Rb2CdP2Se6
Band gap: 2.58 eV

Rb2Te
Band gap: 3.3 eV